Reported measurements

composition, source, ferroelectric Curie temperature [°C]
"Pb3Fe2WO9 (ceramic, perovskite, relaxor, diffuse transition)", measured, -90
"Ba0.85Ca0.15Zr0.1Ti0.9O3 (ceramic, doped with 0.3 wt% Li2CO3)", measured, 79.6
PbNb2O6 (commercial piezoelectric material), measured, 550
(K0.47Na0.47Li0.06)0.985Bi0.005NbO3, measured, 455
"Pb(Zr0.53Ti0.47)O3 (ceramic, mixed oxide, Pb3O4 precursor)", measured, 396
Na0.5Bi4.5Ti4O15, measured, 655
"PbTiO3 (ceramic, tetragonal, cubic to tetragonal transition on cooling)", measured, 490
KNO3 (upper transition; lower limit of ferroelectric phase at 110 C), measured, 124
Ba0.65Sr0.35TiO3 (ceramic), measured, 20
"Sr0.6Ba0.4Nb2O6 (P4bm, tetragonal tungsten bronze)", measured, 78
"Bi2.75Nd0.25Ti1.5W0.5O9 (Cmc21, ceramic, orthorhombic Aurivillius m=2)", measured, 681
"Pb2Bi4Ti5O18 (ceramic, sol-gel, sintered at 1050 C, 95% dense)", measured, 292